composition	unit cell (measured)
Ca2Fe5(Si8O22)(OH)2 (ferrotremolite (tremolite type))	a = 9.97 Å, b = 18.34 Å, c = 5.3 Å
CaZn2(PO4)2(H2O)2 (scholzite)	a = 17.149 Å, b = 22.236 Å, c = 6.667 Å
CaSiO3 (pseudowollastonite, triclinic cell, 298 K)	a = 6.9 Å, b = 11.78 Å, c = 19.65 Å
AlSi5N7O (β)	c = 2.929 Å